[experimental] Ge (indirect, L1 conduction minimum, initial slope, p-n junctions under pressure): pressure slope of the gap = 50 meV/GPa
[experimental] CdS (absorption edge shift, same for both polarizations, up to 12 kbar, polarized optical absorption edge): pressure slope of the gap = 49 meV/GPa
[experimental] GaAs (direct gap): pressure slope of the gap = 115 meV/GPa
[experimental] InP (F-43m, zincblende): pressure slope of the gap = 84 meV/GPa
[experimental] GaAs (direct gap, n-type, 0-10 kbar, photocurrent spectroscopy): pressure slope of the gap = 122 meV/GPa
[experimental] YbS (Fm-3m, optical absorption): pressure slope of the gap = -65 meV/GPa
[experimental] GaAs (film, direct gap, linear coefficient, buffer layer, photoluminescence, 77 K): pressure slope of the gap = 105 meV/GPa
[experimental] Si (Fd-3m, diamond, indirect gap): pressure slope of the gap = -14 meV/GPa
[experimental] Ge (indirect gap): pressure slope of the gap = 51 meV/GPa